- GaAs (band edge, at liquid helium temperatures): electron mass (experimental) 0.0665 m_e
- Ge (L valley minimum, transverse): electron mass (experimental) 0.082 m_e
- Si (diamond structure, longitudinal): electron mass (experimental) 0.9 m_e
- GaAs (central valley, 300 K): electron mass (experimental) 0.067 m_e
- GaN (film, polaron mass): electron mass (experimental) 0.22 m_e
- CuCl (film, from exciton shifts and reduced mass 0.39, 10 K): electron mass (experimental) 0.44 m_e
- CdSe (P63mc, wurtzite, no anisotropy found within experimental error): electron mass (experimental) 0.13 m_e
- Bi2Te3 (R-3m, pocket principal axis m1): electron mass (experimental) 0.021 m_e